Experiment gives Cu4Fe5S8 (P222, haycockite, average, for Fe-S) a bond length of 2.3 Å.
Experiment gives C60 (fcc, C-C single bond within molecule, for C-C) a bond length of 1.5 Å.
Experiment gives CaWO4 (I41/a, scheelite, shorter of two Ca-O distances, for Ca-O) a bond length of 2.5 Å.
Experiment gives K2PdCl4 (for Pd-Cl) a bond length of 2.3 Å.